ZrMo₂ has a forbidden gap of 0 eV. It is a metal. Mo₆S₈Tb has a forbidden gap of 0 eV. It is a metal. Trimolybdenum phosphide (Mo₃P) is a metal (Eg = 0 eV). TmMo₆S₈ has a forbidden gap of 0 eV. It is a metal. It takes around 3.69 eV to lift an electron across the forbidden gap of NaEr(MoO₄)₂. MoWC₂ is a metal (Eg = 0 eV).